Measured properties

Sr1.9Ba0.1SiO4 (α') | lab-measured | unit cell a = 5.674 Å, b = 7.086 Å, c = 9.745 Å
LaAg5 (P63/mmc, powder, MgZn2 type (C14), low-temperature) | lab-measured | unit cell a = 5.569 Å, c = 9.078 Å
Ba4Ti12O27 (monoclinic) | lab-measured | unit cell a = 19.817 Å, b = 11.447 Å, c = 9.921 Å
AlO(OH) (diaspore (α)) | lab-measured | unit cell a = 4.4 Å, b = 9.42 Å, c = 2.84 Å